composition, source, unit cell
"Na3AlP2 (orthorhombic, alternative axis setting, a and b interchanged)", experimental, "a = 6.77 Å, b = 13.19 Å, c = 6.08 Å"
"Mg3N2 (Ia-3, D5_3 (bixbyite type))", experimental, a = 9.96 Å
Al2SiO4F2 (topaz), experimental, "a = 4.65 Å, b = 8.8 Å, c = 8.4 Å"
NdO0.7F0.3BiS2 (P4/nmm), experimental, "a = 4 Å, c = 13.5 Å"
"EuOBr (P4/nmm, PbFCl type)", experimental, a = 3.91 Å
"HgCr2Se4 (Fd-3m, spinel)", experimental, a = 10.72 Å
"NaCl (Fm-3m, NaCl type, 298 K)", experimental, a = 5.63 Å
Cs2AgAuCl6 (body-centred tetragonal), experimental, "a = 7.38 Å, c = 11.01 Å"
AgHgSI (high-temperature orthorhombic), experimental, b = 8.47 Å
"CsNiCoF6 (Fd-3m, RbNiCrF6 type)", experimental, a = 10.27 Å
"CrTe1.10 (powder, hexagonal cell with slight monoclinic distortion)", experimental, "a = 4.05 Å, c = 6.18 Å"
"CaS (Fm-3m, NaCl type)", experimental, a = 5.68 Å
EuCrO3 (orthorhombic), experimental, a = 5.34 Å
"AgI (Im-3m, α, 433 K)", experimental, a = 5.07 Å
"K2Zn(CN)4 (Fd-3m, H1_1 (spinel type))", experimental, a = 12.57 Å
"K7.2Lu3.6(SO4)9 (powder, monoclinic, unique axis c)", experimental, "a = 13.25 Å, b = 18.13 Å, c = 13.12 Å"